[experimental] Sb2S3 (stibnite): unit cell = b = 3.829 Å, c = 11.189 Å